Reported measurements

## Si (film, polysilicon, second set (MUMPs), 298 K)
Experimental results
Poisson's ratio: 0.224

## Ag (annealed, 293 K)
Experimental results
Poisson's ratio: 0.364

## Bi2S2.52Se0.29Cl0.19 (polycrystal, orthorhombic, >90% dense, textured, 298 K)
Experimental results
Poisson's ratio: 0.23

## As2Se3 (amorphous)
Experimental results
Poisson's ratio: 0.29

## Fe (α, bcc)
Experimental results
Poisson's ratio: 0.28

## Pr (P63/mmc, α, double close-packed hexagonal)
Experimental results
Poisson's ratio: 0.289

## CeIrIn5 (tetragonal, nu_aa, stress and strain in plane, derived from measured stiffnesses, along a, 295 K)
Experimental results
Poisson's ratio: 0.16

## Be
Experimental results
Poisson's ratio: 0.04